ZrV2O7 (Pa-3, ceramic, cubic, 573 K) by measurement -> density 2.9883 g/cm³
SiO2 (amorphous, fused quartz fiber) by measurement -> density 2.2 g/cm³
MnCr2O4 (Fd-3m, spinel) by measurement -> density 4.97 g/cm³
W (0 K) by measurement -> density 19.317 g/cm³
Bi4Te2S (R-3m, joséite-B, calculated from measured cell) by measurement -> density 8.39 g/cm³
ZnCO3 by measurement -> density 4.51 g/cm³
Ca2Al2SiO7 (P-421m, melilite, 298 K) by measurement -> density 3.0387 g/cm³
Na2Ca(SO4)2 (glauberite, mineral specific gravity) by measurement -> density 2.78 g/cm³